Reported measurements

According to lab measurements, SrH2 (orthorhombic, 298 K) has a formation enthalpy of -177 kJ/mol. According to lab measurements, Ca3Bi2 (La2O3 type (D5_2), 298 K) has a formation enthalpy of -448 kJ/mol. In the laboratory, SnBr4 (298.15 K) shows a formation enthalpy of -406 kJ/mol. In the laboratory, FeOOH (orthorhombic, 298 K) shows a formation enthalpy of -558 kJ/mol. In the laboratory, CdSe (hexagonal, 298 K) shows a formation enthalpy of -145 kJ/mol. In the laboratory, Nb2O5 (298 K) shows a formation enthalpy of -1900 kJ/mol. In the laboratory, Ca2MgSi2O7 (akermanite, 298.15 K) shows a formation enthalpy of -3880 kJ/mol. In the laboratory, KH (298 K) shows a formation enthalpy of -60 kJ/mol.